Values from experiment

RuO2 (P42/mnm, rutile, four equal bonds of MX6 octahedron, for Ru-O) | measured | bond length 1.984 Å
AlMoB (AlMoB type, oC12, for Al-B) | measured | bond length 2.25 Å
KCrF3 (shortest bonds of distorted octahedron, for Cr-F) | measured | bond length 2 Å
Mo6Te8 (rhombohedral, intracluster d2, shorter Mo-Mo bond in Mo6 octahedron, for Mo-Mo) | measured | bond length 2.7 Å
Pb (Fm-3m, fcc, for Pb-Pb) | measured | bond length 3.501 Å
CdSe (wurtzite, for Cd-Se) | measured | bond length 2.63 Å
KCrS2 (for K-S) | measured | bond length 3.08 Å
BiF5 (four shorter bonds of BiF6 octahedron, for Bi-F) | measured | bond length 1.9 Å
NaK3Mo(CN)7(H2O)2 (average of Mo-C distances, for Mo-C) | measured | bond length 2.16 Å
YB6 (Pm-3m, CaB6 type, for Y-B) | measured | bond length 3.01 Å
CsReCl4 (Cl(b) site of Re3Cl12 ion, for Re-Cl) | measured | bond length 2.39 Å
CdF2 (Fm-3m, fluorite, for Cd-F) | measured | bond length 2.333 Å
K2O (for K-O) | measured | bond length 2.787 Å
CsMnCl3(H2O)2 (Pcca, orthorhombic, Cl(I) site, for Mn-Cl) | measured | bond length 2.57 Å
Mg2P2O7 (C2/m, β, thortveitite type, mean over six-coordinated metal site, for Mg-O, 368 K) | measured | bond length 2.07 Å
CoAsS (for Co-S) | measured | bond length 2.26 Å
CaSnSiO5 (malayaite, mean over SiO4 tetrahedron, for Si-O) | measured | bond length 1.641 Å
ZrSiO4 (I41/amd, zircon, for Si-O) | measured | bond length 1.63 Å
BaI2 (for Ba-I) | measured | bond length 3.59 Å
(NH4)2MoO3F2 (P212121, orthorhombic, shortest Mo-O, in cis-MoO2F2 unit, for Mo-O) | measured | bond length 1.84 Å
Pd (Fm-3m, fcc, for Pd-Pd, 298 K) | measured | bond length 2.74 Å
MgZn2 (P63/mmc, MgZn2 type (C14), for Zn-Zn) | measured | bond length 2.567 Å
Xe (Fm-3m, fcc, for Xe-Xe) | measured | bond length 4.34 Å
NiF2 (P42/mnm, rutile, four equal bonds of MX6 octahedron, for Ni-F) | measured | bond length 2.022 Å
Mg(OH)2 (CdI2 type, for Mg-O) | measured | bond length 2.09 Å
TiTe (NiAs type, for Ti-Te) | measured | bond length 2.73 Å
K3B3O6 (R-3c, K-O(1), one bond, for K-O) | measured | bond length 2.849 Å
MnF3 (shortest of three Jahn-Teller distorted pairs, for Mn-F) | measured | bond length 1.79 Å
Rb2Pt(CN)4(FHF)0.40 (tetragonal, for Pt-Pt) | measured | bond length 2.8 Å
MgZn2 (P63/mmc, MgZn2 type (C14), for Mg-Zn) | measured | bond length 3.02 Å
MgSiO3 (orthoenstatite, mean of tetrahedron, site SiA, for Si-O) | measured | bond length 1.628 Å
KIO2F2 (Pca21, for K-F) | measured | bond length 2.63 Å